Reported measurements

- Fe80B20 (amorphous, mean first-neighbour distance, for B-Fe): bond length (experimental) 2.14 Å
- Cs2Re3Br11 (longer metal-metal bond in Re3 cluster, for Re-Re): bond length (experimental) 2.49 Å